Experimental results

Experiment gives ZnO an electron mobility of 120 cm²/(V s).

Experiments find that NbCoSb (polycrystal, 6e+21 carriers per cm³, half-Heusler, n-type, hot pressed at 1000 C, 94% dense, Hall, 298 K) has an electron mobility of 3.62 cm²/(V s).

Experiment gives GaAs (F-43m, zincblende, 77 K) an electron mobility of 244000 cm²/(V s).

Experiment gives ZnO (film, 3.9e+18 carriers per cm³, n-type, undoped, sputtered on sapphire, c-axis oriented, Hall) an electron mobility of 43 cm²/(V s).